Measured properties

GaS by measurement -> density 3.75 g/cm³
NaOCl(H2O)5 (orthorhombic) by measurement -> density 1.6 g/cm³
LuF3 (given as specific gravity) by measurement -> density 8.33 g/cm³
BeO (theoretical density) by measurement -> density 3.008 g/cm³
OsAsSe (P21/c, arsenopyrite type, 298 K) by measurement -> density 10.77 g/cm³
Al2O3 (fiber) by measurement -> density 3.9 g/cm³
Pt (Fm-3m, fcc, 293 K) by measurement -> density 21.44 g/cm³
RbCa(VO3)3(H2O)5 (orthorhombic) by measurement -> density 3.16 g/cm³
SrZnSi (P63/mmc, Ni2In type) by measurement -> density 4.13 g/cm³
NdB4 by measurement -> density 5.82 g/cm³
P (white, given as relative density) by measurement -> density 1.823 g/cm³
Si3N4 (ceramic, sintered body) by measurement -> density 3.2 g/cm³
Ca0.15Fe0.85SiO3 (pyroxferroite) by measurement -> density 3.7 g/cm³
Si3N4 (α (trigonal)) by measurement -> density 3.18 g/cm³
CaSeO4(H2O)2 (298 K) by measurement -> density 2.75 g/cm³
TlAsS2 (P21/c, lorandite, calculated from cell) by measurement -> density 5.53 g/cm³
KI (293 to 298 K) by measurement -> density 3.12 g/cm³
Cu2CdSiS4 (orthorhombic, low-temperature modification) by measurement -> density 4.27 g/cm³
Ta5Si (hexagonal, theoretical density) by measurement -> density 12.86 g/cm³
In (at STP) by measurement -> density 7.31 g/cm³
Li21Si5 by measurement -> density 1.16 g/cm³
MgAl2O4 (500 K) by measurement -> density 3.56 g/cm³
Al by measurement -> density 2.699 g/cm³
NaAlSi2O6 (C2/c, jadeite, calculated from X-ray cell) by measurement -> density 3.33 g/cm³